Measured properties

compound	density (experimental) [g/cm³]
SnTe3O8 (cubic, calculated from lattice parameter)	6
Ti2AlC	4.1
Si3N4 (α (trigonal))	3.2
Cs (rounded value, 298 K)	1.9
LaBr3 (298 K)	5.1
USi2	9
SN (polymeric (SN)x)	2.2
Sr(Fe0.67W0.33)O3 (perovskite-type)	6.3
MgO (listed as magnesia)	3.6
Pb5Fe2(VO4)2O4 (P21/m, heyite)	6.3
BiI3 (293 K)	5.8
CdTe (300 K)	5.8
FeTiO3 (ilmenite, average for mineral)	4.8
Na2Mg(CO3)2 (eitelite, calculated from X-ray cell)	2.7
CdCO3 (R-3c, otavite)	5
Ca4Si2O6(CO3)(OH)2 (fukalite, from X-ray cell)	2.8
Ta2O5 (rhombic)	8.2
NH4N(NO2)2 (solid)	1.8
Li2Cr2O7(H2O)2 (303 K)	2.3
Cd3N2	7.7
CdCr2Se4	5.7
Li4Ti5O12 (Fd-3m, spinel)	3.4
BaBr2 (orthorhombic)	4.8
Na3.40Ca2.60AlSb4 (hexagonal, calculated from X-ray cell, 200 K)	3.5